Measured properties

## SiO2 (low (α) quartz)
Experimental results
density: 2.65 g/cm³

## BiPO4 (P21/m)
Experimental results
density: 6.323 g/cm³

## Mg2Si (approximate value, 293 K)
Experimental results
density: 2 g/cm³

## Cu2HgSiTe4 (I-42m, stannite, 300 K)
Experimental results
density: 6.551 g/cm³